Experimental results

Cd (for In, along c, 433 to 573 K) by measurement -> diffusion prefactor D0 0.1 cm²/s
Si (intrinsic, neutral-vacancy term, for Al) by measurement -> diffusion prefactor D0 1.4 cm²/s